SiC (P63mc, 3e+16 carriers per cm³, 4H, n-type, donor density 3e16 cm-3, in the basal plane, 298 K) by measurement -> breakdown field 2.2 MV/cm
Si3N4 (amorphous, film, dc, deposited at 950 C from SiCl4 + NH3) by measurement -> breakdown field 10 MV/cm
SiC (4H) by measurement -> breakdown field 3.2 MV/cm
BN (hexagonal) by measurement -> breakdown field 0.45 MV/cm
Al2O3 (film, 14 nm MOCVD film on GaN, Ar pre-treated or annealed O2 pre-treated) by measurement -> breakdown field 6.1 MV/cm
SiO2 (amorphous, film, LPCVD from SiCl2H2+N2O at 900 C, contains Cl) by measurement -> breakdown field 10 MV/cm
SiO2 (amorphous, film, thermal oxide on SiC, NO annealed) by measurement -> breakdown field 10.9 MV/cm
BaTiO3 (film, laser-ablated film, 680 nm thick) by measurement -> breakdown field 1 MV/cm
KF (optical-frequency field of CO2 laser, not d.c.) by measurement -> breakdown field 2.4 MV/cm
Si (critical field, depends on doping, 298 K) by measurement -> breakdown field 0.3 MV/cm
Al2O3 (R-3c, sapphire, 300 K) by measurement -> breakdown field 0.64 MV/cm
Al2O3 (ceramic, 99.6% pure, 0.635 mm thick) by measurement -> breakdown field 0.256 MV/cm
Ta2O5 (film, destructive breakdown, MOCVD film on Si with thin interfacial SiO2, Al gate) by measurement -> breakdown field 1.3 MV/cm
SiO2 (amorphous, film, deposited from SiCl2H2 + N2O at 900 C, contains some Cl) by measurement -> breakdown field 10 MV/cm
Al2O3 (ceramic, 99.5% alumina, 0.64 mm thick) by measurement -> breakdown field 0.24 MV/cm
NaI (d.c., 298 K) by measurement -> breakdown field 0.69 MV/cm